Values from experiment

[measured] Zn4Si2O7(OH)2(H2O) (Imm2, hemimorphite, Voigt-Reuss-Hill average from single-crystal moduli, 298 K): shear modulus = 27 GPa